formula, source, static permittivity
"CsH2AsO4 (clamped, along a)", measured, 58
"Pb2Bi4Ti5O18 (ceramic, solid-state reaction, 298 K)", measured, 100
"BaTiO3 (ceramic, at 1 MHz, 298 K)", measured, 1700
"Pb2MgWO6 (ceramic, approximate value, 298 K)", measured, 140